Reported measurements

- Sn (298 K): heat capacity (experimental) 6.3 cal/(mol K)